As measured, MgCl2 (chlormagnesite, 298.15 K) is found to have a standard entropy of 89.6 J/(mol K).
As measured, LiFeO2 (cubic, 298 K) is found to have a standard entropy of 75.3 J/(mol K).
As measured, TiH2 (I4/mmm, 298.15 K) is found to have a standard entropy of 29.7 J/(mol K).
As measured, FeCl3 (298 K) is found to have a standard entropy of 134.7 J/(mol K).
As measured, Tb (298.15 K) is found to have a standard entropy of 73.8 J/(mol K).
YI3 (hexagonal) was studied experimentally, and its standard entropy equals 201 J/(mol K).
(Ba0.065Sr0.175Ca0.585K0.132Na0.383)Al2.165Si6.835O18(H2O)6 (heulandite, 298.15 K) was studied experimentally, and its standard entropy equals 767.18 J/(mol K).
KMg3AlSi3O10(OH)2 (phlogopite, disordered, 298.15 K) was studied experimentally, and its standard entropy equals 334.6 J/(mol K).
SiO2 (low-tridymite, 298 K) was studied experimentally, and its standard entropy equals 44.029 J/(mol K).
NiI2 was studied experimentally, and its standard entropy equals 139 J/(mol K).
Gd2O3 (cubic, 298 K) was studied experimentally, and its standard entropy equals 151 J/(mol K).
As measured, Ca(OH)2 (portlandite, 298.15 K) is found to have a standard entropy of 83.39 J/(mol K).
As measured, FeCl2 (CdCl2 type, 298 K) is found to have a standard entropy of 120 J/(mol K).
CaO (298.15 K) was studied experimentally, and its standard entropy equals 38.07 J/(mol K).
As measured, MnAl2O4 (298 K) is found to have a standard entropy of 103.8 J/(mol K).
MnO (298 K) was studied experimentally, and its standard entropy equals 60.25 J/(mol K).